Reported measurements

Experiments find that Mg2SnO4 has a density of 4.74 g/cm³.